By experiment, one obtains for Al2O3 (film, 5.3 nm film, with Si, Al2O3's edge is higher) a size of the conduction band offset of 2.08 eV.

Measurements on CuInSe2 ((011) face, chalcopyrite, CdS deposited at room temperature, non-reactive interface, with CdS, 298 K) yield a size of the conduction band offset of 0.7 eV.

By experiment, one obtains for Yb2O3 (film, with Si) a size of the conduction band offset of 2.1 eV.

Measurements on HfO2 (with Si, HfO2's edge is higher) yield a size of the conduction band offset of 1.3 eV.